{"formula": "Al(UO2)2(PO4)2(OH)(H2O)8 (threadgoldite, monoclinic)", "source": "measured", "unit cell": "c = 19.75 Å"}
{"formula": "ThCl4 (I41/amd, β)", "source": "measured", "unit cell": "a = 8.49 Å"}
{"formula": "Nd2Fe17C2.5 (R-3m, Th2Zn17 type, C content approximate, 298 K)", "source": "measured", "unit cell": "a = 8.79 Å, c = 12.6 Å"}
{"formula": "LiTiS2 (along c)", "source": "measured", "unit cell": "c = 6.195 Å"}
{"formula": "CaSO4 (anhydrite, natural mineral, Amma setting, 1003 K)", "source": "measured", "unit cell": "a = 7.027 Å"}
{"formula": "NiAl (β, ordered bcc)", "source": "measured", "unit cell": "a = 2.91 Å"}
{"formula": "ZnIn2Se4 (tetragonal)", "source": "measured", "unit cell": "a = 5.705 Å"}
{"formula": "Cu3Ge (D0a, phase stable below 636 C)", "source": "measured", "unit cell": "a = 5.28 Å, b = 4.22 Å, c = 4.54 Å"}
{"formula": "CuGd3GeS7 (hexagonal)", "source": "measured", "unit cell": "c = 5.759 Å"}
{"formula": "Nb0.98Mo0.02Se2 (P63/mmc, 2Ha-NbS2 type)", "source": "measured", "unit cell": "a = 3.436 Å, c = 12.531 Å"}
{"formula": "PrInAu (P-62m, powder, Fe2P type)", "source": "measured", "unit cell": "a = 7.69 Å"}
{"formula": "BaPO3F (BaSO4 type)", "source": "measured", "unit cell": "a = 8.68 Å, b = 5.63 Å, c = 7.28 Å"}
{"formula": "Cu2FeSn (Fm-3m, Cu2AlMn type (L21), high-temperature phase)", "source": "measured", "unit cell": "a = 5.93 Å"}
{"formula": "GaSe (hexagonal, layered)", "source": "measured", "unit cell": "a = 3.74 Å, c = 15.89 Å"}
{"formula": "Pd5As (monoclinic)", "source": "measured", "unit cell": "a = 5.52 Å, b = 7.739 Å, c = 8.426 Å"}
{"formula": "TmCd", "source": "measured", "unit cell": "a = 3.66 Å"}
{"formula": "Y4Ca2Na4(PO4)6F2 (P63/m, apatite)", "source": "measured", "unit cell": "a = 9.313 Å"}
{"formula": "Ni(OH)2 (powder, β, battery-grade sample 1)", "source": "measured", "unit cell": "c = 4.607 Å"}
{"formula": "NdCo2B2 (I4/mmm, 298 K)", "source": "measured", "unit cell": "c = 9.838 Å"}
{"formula": "Zn3P2 (tetragonal)", "source": "measured", "unit cell": "a = 8.113 Å, c = 11.473 Å"}
{"formula": "Hf0.966Zr0.034TiO4 (ceramic, high-temperature form, α-PbO2 type, quenched from 1300 C)", "source": "measured", "unit cell": "a = 4.749 Å, b = 5.573 Å, c = 5.048 Å"}
{"formula": "Pb2Sr2YCu3O8 (powder)", "source": "measured", "unit cell": "a = 5.394 Å, b = 5.434 Å, c = 15.725 Å"}
{"formula": "Nb3Ge0.9Te6 (orthorhombic, Ge content approximate (x about 0.9))", "source": "measured", "unit cell": "c = 11.541 Å"}
{"formula": "HgAl2Te4 (tetragonal, larger tetragonal cell)", "source": "measured", "unit cell": "a = 8.508 Å, c = 48.665 Å"}